Reported measurements

formula	resistivity (lab-measured) [μΩ cm]
IrO2 (300 K)	50
Ag (Fm-3m, fcc, 273 K)	1.51
Ta (bcc, 298 K)	12
V80Al20 (bcc, arc melted disordered alloy, absolute accuracy 15%, 300 K)	143.4
Mn (γ, 293 K)	45
Pt0.816Mo0.184	85.5
ThN (fcc)	20
Pb (solid, 573 K)	47.938
Cu0.893Ni0.107 (90 wt% Cu, 293 K)	13.89
Ni0.8041Fe0.1557Cr0.0401	61
UAl2 (Fd-3m, MgCu2 type, 300 K)	150
Eu (polycrystal, bcc, 500 K)	120
Na0.9WO3 (298 K)	5.6
Cs (78.2 K)	4.06
Nd (P63/mmc, approximately A3 (hexagonal), 273 K)	71.8
Cu (bulk value)	1.7241
V2O3 (high-temperature metallic phase, along a, 273 K)	630
Zn (291 K)	6.057
Cu (pure, annealed, 1273 K)	9.42
Mg (polycrystal, 373.2 K)	5.6
Pt0.826Rh0.174 (polycrystal, annealed, composition converted from wt%, 293 K)	19.2
Re (along c, 275 K)	13
Rb (polycrystal, 273.2 K)	11
Be (P63/mmc, hcp, 293 K)	4.266
Cd (footnoted temperature not shown)	6.83
Er (293 K)	86
Au (ideally pure element, intrinsic part, 295 K)	2.2
Cu0.1569Pd0.8431 (300 K)	29.73
Rb (Im-3m, bcc, solid at melting point, 312.1 K)	13.7
Cu0.805Zn0.195 (formula converted from nominal weight percent)	5.4
Cu (298 K)	1.69
Pt0.678Rh0.322 (20 wt% Rh, 1673 K)	51.6